Experimental results

As measured, Al is found to have a work function of 4.4 eV.
As measured, Si (Fd-3m, diamond, 300 K) is found to have a work function of 4.8 eV.
As measured, K (polycrystal, averaged literature data) is found to have a work function of 2.22 eV.
Cs (mean of several measurements) was studied experimentally, and its work function equals 1.89 eV.
As measured, Nd is found to have a work function of 3.3 eV.
Mg (clean surface in vacuum) was studied experimentally, and its work function equals 3.64 eV.